Experimental results

Ir (295 K) | measured | Debye temperature 290 K
Nd (calorimetric, 0 K) | measured | Debye temperature 159 K
AuIn2 (Fm-3m, CaF2 type, extrapolated to 0 K, calorimetric) | measured | Debye temperature 187 K
Cr (Bloch-Grüneisen fit, high-temperature value (theta/3 to theta), resistivity) | measured | Debye temperature 485 K
Ta (bcc) | measured | Debye temperature 255 K
Rb | measured | Debye temperature 61 K
KI (high-temperature harmonic value, from entropy corrected to fixed volume, calorimetric) | measured | Debye temperature 156 K
Na (approximate, Bloch-Grüneisen characteristic temperature, resistivity) | measured | Debye temperature 200 K